compound & method & refractive index \\
\hline
(N2H4)2H2GeF6 (at 589 nm, greatest principal value) & experiment & 1.464 \\
KBr (at 632 nm) & experiment & 1.56 \\
Au (film, at 550 nm) & experiment & 0.33 \\
SiO2 (amorphous, at 3370 nm, fused silica, 299 K) & experiment & 1.4099 \\
HgO (at 589 nm, montroydite) & experiment & 2.5 \\
PbSiO3 (Pc, at 589 nm, alamosite, greatest principal value) & experiment & 1.968 \\
LaF3 (film, at 550 nm, evaporated film, substrate at 300 °C) & experiment & 1.65 \\
NH4H2PO4 (at 694.3 nm, along c) & experiment & 1.476 \\